| compound | pressure derivative of the bulk modulus, experimental |
|---|---|
| Fe (Im-3m, bcc, isothermal) | 5.3 |
| MgO (adiabatic bulk modulus, 298 K) | 4.5 |
| C60 (sc, orientationally ordered, extrapolated to zero pressure from the high-pressure sc phase, 298 K) | 11.1 |
| NaF (Fm-3m, NaCl structure, isothermal pressure derivative of adiabatic modulus, 298 K) | 5.19 |
| BaS | 5.5 |
| PbO2 (P42/mnm, rutile type) | 3.7 |
| Mg2SiO4 (wadsleyite (β), adiabatic, 298 K) | 4.3 |
| MnO (Fm-3m, powder, manganosite, isothermal) | 4.8 |
| ThN | 4 |
| Al2O3 (ceramic, alpha (corundum), adiabatic, linear fit to 10 GPa, 298 K) | 4.4 |
| NaCl (Fm-3m, NaCl structure, 800 K) | 6.13 |
| Sn | 4.9 |